Researchers measured HgTe (77 K) and found that its gap (negative if inverted) is -261 meV.